- AmO2: density (experimental) 11.68 g/cm³
- Pb2Mn2Si2O9 (C2221, kentrolite): density (experimental) 6.2 g/cm³
- Xe (solid, solid at melting point, 161.39 K): density (experimental) 3.41 g/cm³
- K4Sn3Se8 (orthorhombic, directly measured density): density (experimental) 4.06 g/cm³
- SiO2 (amorphous, film, CVD from SiCl2H2 and N2O at 900 C, contains Cl): density (experimental) 2.2 g/cm³
- NaF (300 K): density (experimental) 2.796 g/cm³
- Cu0.9002Al0.0998 (298 K): density (experimental) 8.2916 g/cm³
- Co(NH3)6HgCl5 (Pnma): density (experimental) 2.67 g/cm³
- NiS2 (Pa-3, vaesite, calculated from X-ray cell): density (experimental) 4.45 g/cm³
- MnO2 (pyrolusite (β)): density (experimental) 5.06 g/cm³
- Si3N4: density (experimental) 3.184 g/cm³
- Ca3Cr2(SiO4)3 (uvarovite garnet): density (experimental) 3.77 g/cm³
- MgSO4(H2O)4 (leonhardtite (starkeyite)): density (experimental) 2.01 g/cm³
- N4S4F4: density (experimental) 2.326 g/cm³
- TaP (NbAs type): density (experimental) 10.9 g/cm³
- K2S: density (experimental) 1.8 g/cm³
- TiO2 (rutile, approximate, natural mineral): density (experimental) 4.2 g/cm³
- Sn (I41/amd, β (white), 299 K): density (experimental) 7.2867 g/cm³
- TiO (cubic): density (experimental) 4.93 g/cm³
- Mg0.4Fe1.6SiO4 (Pnma, olivine, printed as specific gravity): density (experimental) 4.1 g/cm³
- Na2Ca14Si22Al2O58(OH)8(H2O)6 (P-3, reyerite): density (experimental) 2.585 g/cm³
- HgS (metacinnabar, specific gravity of mineral): density (experimental) 7.65 g/cm³
- Cu (Fm-3m, fcc, 293 K): density (experimental) 8.95 g/cm³
- MgCr2O4 (Fd-3m, cubic spinel, specific gravity): density (experimental) 4.415 g/cm³